Measurements on Mg48Si34O85(OH)62 (antigorite, 298.15 K) yield a formation enthalpy of -71364 kJ/mol.
By experiment, one obtains for CeO2 (fluorite, 298 K) a formation enthalpy of -1089 kJ/mol.
By experiment, one obtains for LiF (298 K) a formation enthalpy of -611.9 kJ/mol.
By experiment, one obtains for TiBr2 (298 K) a formation enthalpy of -402 kJ/mol.
By experiment, one obtains for Ca16Al16Si24O80(OH)16 (298.15 K) a formation enthalpy of -49549 kJ/mol.
Measurements on PuF4 yield a formation enthalpy of -1846 kJ/mol.
Measurements on Pt0.1Ni0.9 (solid solution, from solid Pt and Ni, 298 K) yield a formation enthalpy of -2.72 kJ/mol.
Measurements on FeO(OH) (α, goethite, 298 K) yield a formation enthalpy of -562.6 kJ/mol.